{"formula": "ZrW2 (Fd-3m, Cu2Mg type)", "source": "measured", "density [g/cm³]": 14.31}
{"formula": "(NH4)2B4O5(OH)4(H2O)1.41 (orthorhombic)", "source": "measured", "density [g/cm³]": 1.531}